| compound | isomer shift [mm/s], experimental |
|---|---|
| Fe4(Fe(CN)6)3 (Prussian Blue, relative to iron metal; Fe(III) site, N and water coordinated; hydrated, for Fe, 78 K) | 0.49 |